Reported measurements

By experiment, one obtains for CdTe ((110) face, crystalline CdTe on cleaved GaAs(110), with GaAs, GaAs's edge is higher) a size of the valence band offset of 0.21 eV.
By experiment, one obtains for InP ((110) face, amorphous Si on InP(110), with Si, Si's edge is higher) a size of the valence band offset of 0.57 eV.